composition	elastic constant C12 (lab-measured) [GPa]
NiO	125
CdGeAs2	60.5
Nb	134.7
AgMg (beta', 200 K)	57.65
CdS (hexagonal, class 6mm)	58.1
SiO2 (quartz)	6.96
PtSb2 (Pa-3, pyrite, 298 K)	68
SiO2 (α-quartz, isothermal, constant field, 298 K)	6.72
CaO	60
NaAlSi3O8 (low albite, triclinic; x2 parallel to b, x1 perpendicular to b and c)	34
RbF	13.5
Er (hexagonal, 298 K)	29.4
Mg1.8Fe0.2SiO4 (olivine, isothermal, 298 K)	69.8
MgAl2O4	155
KCl (80 K)	6
Fe (Im-3m, bcc, 900 K)	110.1